| Material | $E_g$ (eV) |
|---|---|
| CePdIn | 0 |
| CeFeGe₃ | 0 |